When In (for Au) is measured, the activation energy of diffusion is 0.292 eV.
When Li2SO4 (face-centred cubic, for Tl, 863 to 1093 K) is measured, the activation energy of diffusion is 0.1934 eV.